Experimental results

compound & method & monoclinic angle β [°] \\
\hline
NaNiFe2(AsO4)3 & experiment & 114.2 \\
Sn2P2S6 (monoclinic, first modification) & experiment & 91.1 \\